Values from experiment

composition, source, bond length [Å]
"UO2SeO4(H2O)4 (C2/c, uranyl bond, for U-O)", experimental, 1.8